Reported measurements

formula	standard entropy (lab-measured) [J/(mol K)]
Sr(IO3)2(H2O)6 (298 K)	456
NiTe2 (CdI2 type, relative to 0 K, zero-point entropy excluded, 298.15 K)	120.3
CrCl2 (orthorhombic, 298 K)	115.3
NiCl2 (R-3m, 298 K)	98.1
CdSb (298 K)	92.9
TlI (298 K)	127.6
FeSiF6(H2O)6 (high-temperature form, 298.15 K)	447.5
PbSiO3 (298 K)	109.9
NaNO3 (298 K)	116.3
CsOH (298 K)	98.74
FeCl3 (hexagonal, 298 K)	142.3
BaO (cubic, 298 K)	72.1
KAlSi3O8 (high sanidine)	232.9
KBrO4 (298 K)	170.1
MnP (298 K)	52.3
MnSiF6(H2O)6 (high-temperature form, 298.15 K)	455.2